Measured properties

As measured, YCo5 (crystalline compound) is found to have a Curie temperature of 977 K.
As measured, HoN (Fm-3m, ceramic, NaCl type, approximate, from resistivity discontinuity) is found to have a Curie temperature of 15 K.
EuO was studied experimentally, and its Curie temperature equals 69 K.
Ni50Mn37In2.6Sn10.4 (Fm-3m, L2_1 Heusler austenite, austenite phase, approximate) was studied experimentally, and its Curie temperature equals 290 K.
TiCr2Te4 was studied experimentally, and its Curie temperature equals 214 K.
As measured, PrCo4B (P6/mmm, CeCo4B type) is found to have a Curie temperature of 455 K.
As measured, Y3Fe5O12 (garnet, ferrimagnetic Néel temperature) is found to have a Curie temperature of 545 K.
As measured, Zn0.93Mn0.07O (film, RF sputtered on [0001] sapphire) is found to have a Curie temperature of 70 K.
As measured, DyFe4B4 (R1+eFe4B4 tetragonal (eta phase), approximate formula, slight rare-earth excess) is found to have a Curie temperature of 12 K.
As measured, Pt1.01Mn0.99Sn (slow-cooled) is found to have a Curie temperature of 353 K.
Bi7Mn3.73Ti2.25O21 (film) was studied experimentally, and its Curie temperature equals 55 K.
As measured, MnFe0.95P0.67Si0.33 (thermal hysteresis 76 K) is found to have a Curie temperature of 215 K.
As measured, Fe2MnGe is found to have a Curie temperature of 433 K.
As measured, Ho (ferromagnetic to antiferromagnetic transition) is found to have a Curie temperature of 18 K.
As measured, Tb is found to have a Curie temperature of 210 K.
La0.7Sr0.3MnO3 (perovskite) was studied experimentally, and its Curie temperature equals 360 K.
CaCu3Sn4O12 (A-site-ordered perovskite) was studied experimentally, and its Curie temperature equals 10 K.
As measured, La0.7Sr0.2Na0.1MnO3 (R-3c, ceramic, rhombohedral perovskite, at 50 mT) is found to have a Curie temperature of 350 K.
MnTa4S8 was studied experimentally, and its Curie temperature equals 80 K.
CoFe2O4 (Fd-3m, spinel) was studied experimentally, and its Curie temperature equals 770 K.
As measured, GaMo4Se8 (magnetic ordering temperature) is found to have a Curie temperature of 28 K.
As measured, Co2TiSi is found to have a Curie temperature of 380 K.
As measured, La0.65Ca0.3Ag0.05MnO3 (Pnma, polycrystal, orthorhombic perovskite) is found to have a Curie temperature of 254 K.
ZrZn2 was studied experimentally, and its Curie temperature equals 25 K.